Values from experiment

ZrO2 (monoclinic baddeleyite, mean, to 4-coordinated O, for Zr-O) was studied experimentally, and its bond length equals 2.21 Å.